Values from experiment

## Fe2TiO4 (Fd-3m, inverse spinel, weak ferromagnetism from canted sublattices, approximate)
Measured results
Curie temperature: 142 K